Measured properties

compound, source, defect level below the conduction band [meV]
"Si (donor, singly ionized pair, for S pair)", measured, 370.5
"Si (donor, excited state 3p±, for Sb)", measured, 3
"TiO2 (P42/mnm, rutile, donor, doubly ionised vacancy, from thermal activation energy, for O vacancy)", measured, 515
"SiC (6H, donor, for N)", measured, 100
"Ge (donor, for O)", measured, 17
Ge (for Bi), measured, 12
"Si (donor, excited state 1s(E), for As)", measured, 31.2
"GaAs (shallow donor, 1S-2P energy plus calculated 2P binding, for Si)", measured, 5.839
"SiC (P63mc, 6H, donor, shallowest level, for N)", measured, 81
"Si (substitutional double donor, first ionization level, for S)", measured, 302
"GaN (film, donor, N site, assignment to O tentative, extrapolated from 1s-2p line, for O, 10 K)", measured, 35.5
"Si (donor, optical ionisation energy, for Se)", measured, 306.7
"CuInSe2 (donor, approximate, In-rich material, tentative defect assignment, for In interstitial)", measured, 75